Experiment gives K1.8Na1.2(UO2)BSi4O12 a unit cell of a = 15.547 Å, b = 14.34 Å, c = 11.732 Å.
Experiment gives Cu3SnS4 (kuramite) a unit cell of a = 5.445 Å, c = 10.75 Å.